Experimental results

- Se (amorphous, glassy (black)): density (experimental) 4.3 g/cm³
- NaH3(SeO3)2 (P21/c, directly measured density, 298 K): density (experimental) 3.2 g/cm³
- Lu3Fe5O12 (Ia-3d, garnet): density (experimental) 7.1 g/cm³
- FeS2 (pyrite): density (experimental) 5 g/cm³
- Sm2(Zr0.6Ce0.4)2O7 (ceramic, defect fluorite, theoretical density from XRD cell): density (experimental) 6.6 g/cm³
- Ca2Al2O5 (Ima2, X-ray density): density (experimental) 3.5 g/cm³
- HgO (Pnma, montroydite, X-ray density from cell volume): density (experimental) 11 g/cm³
- Sr2MnGe2OS6 (tetragonal): density (experimental) 3.5 g/cm³
- Al7O3(BO3)(SiO4)3 (dumortierite, approximate, natural mineral): density (experimental) 3.4 g/cm³
- K4Pb6(AsO4)4(SO4)2 (hexagonal, calculated from X-ray cell): density (experimental) 5.4 g/cm³
- PtIn2 (damiaoite, given as specific gravity): density (experimental) 11 g/cm³
- B4C: density (experimental) 2.5 g/cm³
- Ag2S (Im-3m, argentite, X-ray density): density (experimental) 7.2 g/cm³
- Cr2O3 (theoretical density): density (experimental) 5.2 g/cm³
- (NH4)2SiF6 (bararite): density (experimental) 2.2 g/cm³
- MoSi2 (tetragonal, theoretical density): density (experimental) 6.3 g/cm³
- Be2SiO4 (phenacite, specific gravity, rounded): density (experimental) 3 g/cm³
- Te0.21Se0.79 (amorphous): density (experimental) 4.7 g/cm³
- TlFe2S3 (picotpaulite, calculated from X-ray cell): density (experimental) 5.2 g/cm³
- Na2CaMg5Si8O22F2 (C2/m, fluor-richterite, 298 K): density (experimental) 3 g/cm³
- BeO (P63mc, wurtzite): density (experimental) 3 g/cm³
- Mg (P63/mmc, hcp, solid at melting point, 923 K): density (experimental) 1.6 g/cm³
- BaTi2O5 (monoclinic): density (experimental) 5.2 g/cm³
- Ca(UO2)3(CO3)(OH)6(H2O)3 (urancalcarite, measured specific gravity): density (experimental) 4 g/cm³
- Ag2S (Im-3m, argentite, X-ray density, high-temperature phase): density (experimental) 7 g/cm³
- Mn (A6, 293 K): density (experimental) 7.2 g/cm³
- Be (rounded value, 298 K): density (experimental) 1.8 g/cm³
- ZnSnP2 (I-42d, chalcopyrite, 298 K): density (experimental) 4.5 g/cm³
- Ta2O5 (rhomb): density (experimental) 8.2 g/cm³
- P2S5 (given as relative density): density (experimental) 2 g/cm³
- Be3Al2Si6O18 (P6/mcc, beryl, approximate average specific gravity of gem material): density (experimental) 2.7 g/cm³
- LiAlSi4O10 (petalite, natural crystal): density (experimental) 2.4 g/cm³